Experimental results

By experiment, one obtains for Tl9.05Sn0.95Te6 (tetragonal) a unit cell of a = 8.84 Å, c = 13.01 Å.